According to lab measurements, Mg0.75Zn0.1Mn0.45Fe1.7O4 (ceramic) has a Curie temperature of 260 °C.
In the laboratory, Mn0.9Cr0.1Bi (film, approximate) shows a Curie temperature of 255 °C.
According to lab measurements, Nd2Fe17N2.3 has a Curie temperature of 459 °C.
In the laboratory, YCo5 (hexagonal) shows a Curie temperature of 648 °C.